Reported measurements

Th (180 K) | measured | bulk modulus 57.8 GPa
CaSO4 (anhydrite, isotropic polycrystalline average) | measured | bulk modulus 56.1 GPa
Mg2SiO4 (Fd-3m, ringwoodite, isothermal, 300 K) | measured | bulk modulus 183 GPa
KF | measured | bulk modulus 30.5 GPa
Si3N4 (β) | measured | bulk modulus 270 GPa
KNa3Al4Si4O16 (nepheline, hexagonal, adiabatic, Hill average from measured single-crystal stiffnesses, 298 K) | measured | bulk modulus 49.3 GPa
Si | measured | bulk modulus 97.7 GPa
YbS | measured | bulk modulus 74 GPa
W (Im-3m, bcc) | measured | bulk modulus 314 GPa
V (isothermal, K' fixed at ultrasonic value) | measured | bulk modulus 154 GPa
(Mg0.84Fe0.16)2SiO4 (powder, wadsleyite (β), pressure derivative assumed 4) | measured | bulk modulus 174 GPa
ZnMn2O4 | measured | bulk modulus 197 GPa
Fe (from single-crystal elastic constants, 373 K) | measured | bulk modulus 162 GPa
TeO2 (amorphous, 298 K) | measured | bulk modulus 31.7 GPa
Mg2SiO4 (Fd-3m, ringwoodite (spinel), anhydrous, from compression, K' fixed at 4.8) | measured | bulk modulus 184 GPa
KBr (Fm-3m, rock salt, isothermal) | measured | bulk modulus 18 GPa
H2O (ice, adiabatic) | measured | bulk modulus 8.9 GPa
MnO (Fm-3m, rock salt, adiabatic, 280 K) | measured | bulk modulus 151.6 GPa
Al2SiO5 (P-1, kyanite, with K' = 4) | measured | bulk modulus 190 GPa
Cs (298 K) | measured | bulk modulus 1.63 GPa
I2 (isothermal) | measured | bulk modulus 8.4 GPa
SiO2 (amorphous, isothermal) | measured | bulk modulus 36.5 GPa
SiO2 (quartz, isothermal, third-order Birch-Murnaghan equation of state) | measured | bulk modulus 37.12 GPa
Pb0.795Tl0.205 (from single-crystal elastic constants, 200 K) | measured | bulk modulus 42.7 GPa